{"formula": "Cu (113 K)", "source": "measured", "thermal conductivity [W/(m K)]": 451.5}
{"formula": "HfB2 (ceramic, hexagonal, 1273 K)", "source": "measured", "thermal conductivity [W/(m K)]": 80}
{"formula": "Al2O3 (highest-purity specimen, 600 K)", "source": "measured", "thermal conductivity [W/(m K)]": 16}
{"formula": "Fe0.9881Si0.0119", "source": "measured", "thermal conductivity [W/(m K)]": 45.2}
{"formula": "Cu (polycrystal, 373 K)", "source": "measured", "thermal conductivity [W/(m K)]": 389}
{"formula": "V (300 K)", "source": "measured", "thermal conductivity [W/(m K)]": 30.7}
{"formula": "Y3Al5O12 (ceramic, garnet, 100 K)", "source": "measured", "thermal conductivity [W/(m K)]": 38}
{"formula": "Ce (polycrystal, 173.2 K)", "source": "measured", "thermal conductivity [W/(m K)]": 8}
{"formula": "Mn (81 K)", "source": "measured", "thermal conductivity [W/(m K)]": 4.602}
{"formula": "UN", "source": "measured", "thermal conductivity [W/(m K)]": 12.5}
{"formula": "GdVO4 (along c, 91 K)", "source": "measured", "thermal conductivity [W/(m K)]": 44}
{"formula": "SrZrO3 (bulk (pore-free) value, 1273 K)", "source": "measured", "thermal conductivity [W/(m K)]": 2.08}
{"formula": "Pd (annealed)", "source": "measured", "thermal conductivity [W/(m K)]": 70}
{"formula": "Tb (polycrystal, 300 K)", "source": "measured", "thermal conductivity [W/(m K)]": 11}
{"formula": "UO2 (873 K)", "source": "measured", "thermal conductivity [W/(m K)]": 4.18}
{"formula": "Cu (approximate, 293 K)", "source": "measured", "thermal conductivity [W/(m K)]": 390}
{"formula": "BaTiO3 (ceramic, 423 K)", "source": "measured", "thermal conductivity [W/(m K)]": 2.6}
{"formula": "Ag (solid at melting point, 1235 K)", "source": "measured", "thermal conductivity [W/(m K)]": 363}
{"formula": "ZrCo0.9Ni0.1Sb (half-Heusler, n-type, approximate, 298 K)", "source": "measured", "thermal conductivity [W/(m K)]": 12}
{"formula": "NbB2 (2300 K)", "source": "measured", "thermal conductivity [W/(m K)]": 40.3}
{"formula": "Pt0.8Ir0.2 (273 K)", "source": "measured", "thermal conductivity [W/(m K)]": 18}
{"formula": "Ag3CuS2 (jalpaite, approximate value, total conductivity, 298 K)", "source": "measured", "thermal conductivity [W/(m K)]": 0.5}
{"formula": "MgO (ceramic, rough value, 1973 K)", "source": "measured", "thermal conductivity [W/(m K)]": 9.2}
{"formula": "Gd2Zr2O7 (ceramic, 1073 K)", "source": "measured", "thermal conductivity [W/(m K)]": 1.02}